Laboratory data

- RbI (3d3/2, for Rb): core-level binding energy (lab-measured) 111.3 eV
- Pt (4p1/2, for Pt): core-level binding energy (lab-measured) 608 eV